Measured properties

[experimental] YNi4B (for Ni): effective paramagnetic moment = 0.105 μB
[experimental] Na4Rb6Tl13 (Im-3, per Tl13 cluster (one per formula unit), not per atom): effective paramagnetic moment = 1.74 μB